Values from experiment

As measured, Os (along c, 423 K) is found to have a linear thermal expansion coefficient of 6.2 10⁻⁶/K.